Ge (equilibrium concentration, for Ni, 1073 K) | experimental | solid solubility 3.3e+15 per cm³
SiC (grown by sublimation, for Be, 2773 K) | experimental | solid solubility 7e+18 per cm³
Si (electrically active Pt, from fit to measured diffusion profiles extrapolated to surface, for Pt, 1123 K) | experimental | solid solubility 1.6e+16 per cm³
Si (maximum, for In) | experimental | solid solubility 1e+18 per cm³
Si (maximum, for Co, 1598 K) | experimental | solid solubility 2e+16 per cm³
Si (maximum, for N, 1693 K) | experimental | solid solubility 4.5e+15 per cm³
Si (maximum, for Zn, 1543 K) | experimental | solid solubility 1.5e+16 per cm³
Si (for P, 1473 K) | experimental | solid solubility 1.4e+21 per cm³
GaAs (for Cr, 1073 K) | experimental | solid solubility 3e+16 per cm³
Si (maximum, equilibrium, for B) | experimental | solid solubility 6e+20 per cm³
AlN (maximum, for O, 2273 K) | experimental | solid solubility 2e+21 per cm³
Ge (maximum, for Al) | experimental | solid solubility 4.1e+20 per cm³